## Bi2S3 (solidified from melt, 284 to 372 K)
Measured results
heat capacity: 129 J/(mol K)

## SiC (ceramic, pressureless sintered)
Measured results
heat capacity: 26.8 J/(mol K)

## CoO (Fm-3m, rock salt, 298 K)
Measured results
heat capacity: 52.72 J/(mol K)

## CuGaS2
Measured results
heat capacity: 89.2 J/(mol K)

## LiAlH4 (298 K)
Measured results
heat capacity: 86 J/(mol K)

## AgGaS2 (292 K)
Measured results
heat capacity: 97.6 J/(mol K)

## Ru (293 K)
Measured results
heat capacity: 26.3 J/(mol K)

## MgO (273 K)
Measured results
heat capacity: 35.11 J/(mol K)

## SiC (P63mc, 6H, 300 K)
Measured results
heat capacity: 28.6 J/(mol K)

## Co (mean over 0 to 100 C, 273 to 373 K)
Measured results
heat capacity: 25.4 J/(mol K)

## Mn (α, 298 K)
Measured results
heat capacity: 26.28 J/(mol K)

## Al2SiO5 (andalusite, 298 K)
Measured results
heat capacity: 122.44 J/(mol K)

## In2O3 (298 K)
Measured results
heat capacity: 100.2 J/(mol K)

## Ca (Fm-3m, α (A1), 298 K)
Measured results
heat capacity: 27.4 J/(mol K)

## P (cubic, 298 K)
Measured results
heat capacity: 22.9 J/(mol K)

## La (mean over range, 273 to 373 K)
Measured results
heat capacity: 26.2 J/(mol K)

## PbCl2
Measured results
heat capacity: 77.28 J/(mol K)

## Rb (298 K)
Measured results
heat capacity: 28.61 J/(mol K)

## Ti (mean over 0 to 100 °C, 273 to 373 K)
Measured results
heat capacity: 24.9 J/(mol K)

## Mg2Al4Si5O18(H2O) (hydrous cordierite, 298 K)
Measured results
heat capacity: 506.9 J/(mol K)

## Th (298 K)
Measured results
heat capacity: 29.2 J/(mol K)

## UB12 (298 K)
Measured results
heat capacity: 169.58 J/(mol K)

## Si (293 K)
Measured results
heat capacity: 19 J/(mol K)

## C (Fd-3m, diamond, type IIa, 300 K)
Measured results
heat capacity: 6.2 J/(mol K)